Experimental results

- ZnS (m-ZnS grade): Knoop hardness (measured) 160 kgf/mm²
- V (Im-3m, (110) face, bcc, along [1-10]): Knoop hardness (measured) 78 kgf/mm²
- Al2O3 (fused alumina abrasive, 100 g load, average): Knoop hardness (measured) 2050 kgf/mm²
- SnTe (Fm-3m, rock salt, 300 K): Knoop hardness (measured) 60 kgf/mm²
- MnS ((100) face, α, along = long axis of indent, along [0-11], 293 K): Knoop hardness (measured) 142 kgf/mm²
- SrTiO3: Knoop hardness (measured) 620 kgf/mm²
- InAs (F-43m, zincblende, 25 g load): Knoop hardness (measured) 374 kgf/mm²
- B4C (ceramic, hot-pressed): Knoop hardness (measured) 3000 kgf/mm²
- ZrSi2 (100 g load): Knoop hardness (measured) 840 kgf/mm²
- Y2O3 (cubic): Knoop hardness (measured) 690 kgf/mm²
- KBr (Fm-3m, (100) face, NaCl structure, along [100]): Knoop hardness (measured) 8.1 kgf/mm²
- SiO2 (amorphous, 200 g load): Knoop hardness (measured) 500 kgf/mm²
- Si (200 g load): Knoop hardness (measured) 849 kgf/mm²
- Al2O3 (sapphire, along c): Knoop hardness (measured) 2200 kgf/mm²
- NaCl (Fm-3m, (100) face, NaCl structure, along [110]): Knoop hardness (measured) 15 kgf/mm²
- SiC (P63mc, 6H): Knoop hardness (measured) 2480 kgf/mm²
- UN (cubic): Knoop hardness (measured) 500 kgf/mm²
- TaC (face centered cubic, 673 K): Knoop hardness (measured) 1500 kgf/mm²
- Nb0.6Ti0.4 (annealed 1500 C, aged at 400 C): Knoop hardness (measured) 330 kgf/mm²
- TmB66 (polycrystal, 100 g load): Knoop hardness (measured) 2300 kgf/mm²
- MgO (600 g load, perpendicular to cleavage planes): Knoop hardness (measured) 692 kgf/mm²
- Al2O3 (approximate, abrasive grain): Knoop hardness (measured) 2100 kgf/mm²
- Fe3C (cementite, 25 g load, microconstituent in pearlitic white cast iron): Knoop hardness (measured) 1720 kgf/mm²
- B4C (ceramic, 0.1 kgf load): Knoop hardness (measured) 2800 kgf/mm²
- Al2O3: Knoop hardness (measured) 1500 kgf/mm²
- C (Fd-3m, (001) face, diamond, along [110]): Knoop hardness (measured) 6900 kgf/mm²
- Al2O3 (ceramic, >99% Al2O3, 0.05 kgf load): Knoop hardness (measured) 2030 kgf/mm²
- SiC (ceramic, 2 kg load, about 3.13 g/cm3): Knoop hardness (measured) 1920 kgf/mm²
- MnS ((011) face, α, along = long axis of indent, along [0-11], 293 K): Knoop hardness (measured) 142 kgf/mm²
- TaB2 (100 g load): Knoop hardness (measured) 2620 kgf/mm²
- Ge ((111) face, 300 K): Knoop hardness (measured) 1020 kgf/mm²
- Y2O3 (ceramic): Knoop hardness (measured) 760 kgf/mm²